Reported measurements

According to lab measurements, NaAlSi3O8 (albite, approximate, 298 K) has a density of 2.61 g/cm³.
In the laboratory, Pr (α, 293 K) shows a density of 6.776 g/cm³.